Q: What elastic constant C12 has been measured for Ag (isothermal, 293 K)?
A: 90 GPa.

Task: give the experimental result for Cu (Fm-3m, fcc, adiabatic, 298 K).
Answer: elastic constant C12 120 GPa

Task: give the experimental result for RbI (Fm-3m, NaCl type, 298 K).
Answer: elastic constant C12 3.8 GPa

Task: give the experimental result for Sn (diamond).
Answer: elastic constant C12 29 GPa

Q: What elastic constant C12 has been measured for SiO2 (α-quartz, constant electric field, adiabatic, 300 K)?
A: 7.1 GPa.

Task: give the experimental result for Ag (293 K).
Answer: elastic constant C12 93 GPa

Task: give the experimental result for K2.89Li1.55Nb5.11O15 (tetragonal, constant electric field).
Answer: elastic constant C12 74 GPa

Q: What elastic constant C12 has been measured for AgBr (Fm-3m, NaCl type, 300 K)?
A: 33 GPa.

Q: What elastic constant C12 has been measured for Al (Fm-3m, fcc, 298 K)?
A: 61 GPa.

Task: give the experimental result for Al (298 K).
Answer: elastic constant C12 60 GPa

Task: give the experimental result for CaF2 (293 K).
Answer: elastic constant C12 46 GPa

Task: give the experimental result for Fe (Im-3m, bcc, 600 K).
Answer: elastic constant C12 128 GPa